Values from experiment

When FeCO3 (R-3c, siderite, natural mineral, typical average) is measured, the density is 4 g/cm³.